Reported measurements

composition, source, melting point [°C]
CsVO3, measured, 640
Cr2B (orthorhombic), measured, 1870
MoC (cubic), measured, 2580
(NPCl2)5, measured, 41
"HfN (Fm-3m, δ, NaCl type, under 100 kPa N2)", measured, 3390
Ni3Al, measured, 1380
NaBH4 (approximate), measured, 515
LiVO3, measured, 616
"H2O (ice, air-saturated water, 1 atm)", measured, 0
K3TaF7Cl, measured, 776
"Sm3S4 (I-43d, Th3P4 type)", measured, 1800
CaCl2(H2O)6 (incongruent), measured, 30
CoSe (hexagonal), measured, 1060
"Mg2Y (P63/mmc, MgZn2 type, incongruent, peritectic)", measured, 780
LiH (cubic), measured, 692
"Pt5Sb (cubic, incongruent, peritectic)", measured, 748